Experimental results

Measurements on DyAl yield a Curie-Weiss temperature of 25 K.
By experiment, one obtains for CrCl3 a Curie-Weiss temperature of 31 K.
By experiment, one obtains for Ni (linear fit of 1/chi, 500-850 C) a Curie-Weiss temperature of 650 K.
Measurements on TmNiSi3 yield a Curie-Weiss temperature of 5 K.
By experiment, one obtains for HoNiSn (Pnma, TiNiSi type) a Curie-Weiss temperature of -2 K.
Measurements on TbAl2 yield a Curie-Weiss temperature of 110 K.
Measurements on LaMnO3 (Pnma, orthorhombic) yield a Curie-Weiss temperature of 40 K.
By experiment, one obtains for DyPtSn (Fe2P type) a Curie-Weiss temperature of -4 K.
Measurements on NaFe3(HPO3)2(H2PO3)6 (Curie-Weiss fit 200-300 K) yield a Curie-Weiss temperature of -22 K.
Measurements on YbB6 yield a Curie-Weiss temperature of -2 K.
By experiment, one obtains for CeAuIn (Fe2P type) a Curie-Weiss temperature of -10 K.
Measurements on DyPd2Sn (Fm-3m, L2_1 (Heusler)) yield a Curie-Weiss temperature of -9.3 K.